Q: What density has been measured for NH4Al(SO4)2(H2O)12 (Pa-3, tschermigite)?
A: 1.645 g/cm³.

Q: What density has been measured for FeO(OH) (lepidocrocite, printed as specific gravity)?
A: 4.09 g/cm³.

Task: give the experimental result for FeCr2O4 (Fd-3m, spinel, given as specific gravity).
Answer: density 5.09 g/cm³

Q: What density has been measured for Ba(Ca0.5U0.5)O3 (perovskite-type)?
A: 6.61 g/cm³.

Q: What density has been measured for Al3Nb (tetragonal)?
A: 4.54 g/cm³.

Task: give the experimental result for Pr2(SO4)3(H2O)8 (monoclinic, 286 K).
Answer: density 2.827 g/cm³

Task: give the experimental result for SrGeOS2 (orthorhombic, calculated from X-ray cell).
Answer: density 3.536 g/cm³

Task: give the experimental result for PuSi2 (β, hexagonal, theoretical density).
Answer: density 9.18 g/cm³

Task: give the experimental result for Al6(AsO4)3(OH)9(H2O)13 (penberthycroftite, monoclinic, calculated from X-ray cell, 100 K).
Answer: density 2.18 g/cm³

Q: What density has been measured for WF6 (orthorhombic)?
A: 4.56 g/cm³.

Q: What density has been measured for Li7Sn2 (Cmmm, orthorhombic)?
A: 2.96 g/cm³.

Q: What density has been measured for Ca(VO3)2(H2O)4 (P-1, rossite, calculated from X-ray cell)?
A: 2.4 g/cm³.

Q: What density has been measured for WO3 (α, theoretical (fully dense) density)?
A: 7.29 g/cm³.

Task: give the experimental result for Fe2(SO4)2O(H2O)7 (P-1, amarantite, X-ray density from cell).
Answer: density 2.14 g/cm³

Q: What density has been measured for PdSi?
A: 7.693 g/cm³.

Task: give the experimental result for Sr (initial density of shock-test sample).
Answer: density 2.628 g/cm³

Task: give the experimental result for Ir2S3 (orthorhombic, 298 K).
Answer: density 10.2 g/cm³

Q: What density has been measured for CeO2?
A: 7.26 g/cm³.

Q: What density has been measured for BN (ceramic, typical dense refractory, porosity 0-5%)?
A: 2.25 g/cm³.

Q: What density has been measured for Cs2Ce(SO4)3(H2O)2 (298 K)?
A: 3.474 g/cm³.

Task: give the experimental result for CuGaTe2 (I-42d, chalcopyrite, 298 K).
Answer: density 5.95 g/cm³

Q: What density has been measured for Fe (99.98% pure)?
A: 7.86 g/cm³.

Q: What density has been measured for CoSO4(H2O)7 (bieberite)?
A: 1.96 g/cm³.

Q: What density has been measured for Pb (rolled)?
A: 11.35 g/cm³.

Q: What density has been measured for Ca2Al2SiO7 (gehlenite, tetragonal, 298 K)?
A: 3.038 g/cm³.

Q: What density has been measured for Po (α, given as specific gravity, 293 K)?
A: 9.3 g/cm³.

Q: What density has been measured for CaO (Fm-3m, lime, from cell volume)?
A: 3.346 g/cm³.

Q: What density has been measured for SiO2 (amorphous, film)?
A: 2.25 g/cm³.

Task: give the experimental result for CdCl2 (hexagonal).
Answer: density 4.05 g/cm³

Q: What density has been measured for Nb2C (orthorhombic, theoretical (fully dense))?
A: 7.85 g/cm³.

Task: give the experimental result for CsCdLuTe3 (orthorhombic).
Answer: density 6.106 g/cm³

Q: What density has been measured for Zn (distorted hcp, 298 K)?
A: 7.14 g/cm³.